{"formula": "KPt4Si4 (I4/mcm, tetragonal, directly measured, not X-ray density)", "source": "measured", "density [g/cm³]": 9.3}
{"formula": "KNO3 (Pnma, niter, aragonite structure)", "source": "measured", "density [g/cm³]": 2.1}
{"formula": "BaF2 (printed as specific gravity)", "source": "measured", "density [g/cm³]": 4.9}
{"formula": "Lu (298 K)", "source": "measured", "density [g/cm³]": 9.8}
{"formula": "KAl3(SO4)2(OH)6", "source": "measured", "density [g/cm³]": 2.7}
{"formula": "KCN", "source": "measured", "density [g/cm³]": 1.6}
{"formula": "Cu (hammered)", "source": "measured", "density [g/cm³]": 9}
{"formula": "TiSi2", "source": "measured", "density [g/cm³]": 4.1}
{"formula": "Fe (polycrystal, 99.95% purified iron sheet, annealed)", "source": "measured", "density [g/cm³]": 7.9}
{"formula": "La (P63/mmc, double hexagonal, 298 K)", "source": "measured", "density [g/cm³]": 6.2}
{"formula": "NiAs (P63/mmc, niccolite, 273 K)", "source": "measured", "density [g/cm³]": 7.6}
{"formula": "NaCaB5O6(OH)6(H2O)5 (ulexite, specific gravity of mineral)", "source": "measured", "density [g/cm³]": 2}
{"formula": "CaAl2O4", "source": "measured", "density [g/cm³]": 3}
{"formula": "HfO2", "source": "measured", "density [g/cm³]": 10}
{"formula": "S (orthorhombic)", "source": "measured", "density [g/cm³]": 2.1}
{"formula": "Fe0.2Ni0.8 (fcc, 80% Ni, 298 K)", "source": "measured", "density [g/cm³]": 8.7}
{"formula": "Cu2O (Pn-3m, cuprite, printed as specific gravity)", "source": "measured", "density [g/cm³]": 6.1}
{"formula": "Ca2SiO4(H2O) (P212121, X-ray density)", "source": "measured", "density [g/cm³]": 2.7}
{"formula": "K2UF6 (P-62m, β1, hexagonal)", "source": "measured", "density [g/cm³]": 5.1}
{"formula": "CuBGeS4 (tetragonal, calculated from lattice parameters)", "source": "measured", "density [g/cm³]": 3.1}
{"formula": "Cu0.909Zn0.091 (300 K)", "source": "measured", "density [g/cm³]": 8.9}
{"formula": "Se (gray, hexagonal)", "source": "measured", "density [g/cm³]": 4.8}
{"formula": "CaAl2Si2O8 (anorthite, natural, An95.4, initial sample density)", "source": "measured", "density [g/cm³]": 2.8}
{"formula": "GaF3 (298 K)", "source": "measured", "density [g/cm³]": 4.5}
{"formula": "Cu2S (given as specific gravity)", "source": "measured", "density [g/cm³]": 5.8}
{"formula": "ZnSiAs2 (chalcopyrite)", "source": "measured", "density [g/cm³]": 4.7}
{"formula": "WO3 (X-ray density)", "source": "measured", "density [g/cm³]": 7.3}
{"formula": "NaNO3 (printed as specific gravity, 293 K)", "source": "measured", "density [g/cm³]": 2.3}
{"formula": "U (γ, body-centred cubic, 1078 K)", "source": "measured", "density [g/cm³]": 18}
{"formula": "Cs3MnBr5 (I4/mcm, powder, Cs3CoCl5 type, X-ray density)", "source": "measured", "density [g/cm³]": 4}
{"formula": "Cu2In2SiS6 (monoclinic)", "source": "measured", "density [g/cm³]": 4.2}
{"formula": "CaSiO3 (wollastonite, mineral specific gravity)", "source": "measured", "density [g/cm³]": 2.9}